Laboratory data

Measurements on KGaGe1.37Sn0.63Se6 (monoclinic) yield a monoclinic angle β of 116.83 °. Measurements on TlYbSe2 (monoclinic) yield a monoclinic angle β of 110 °.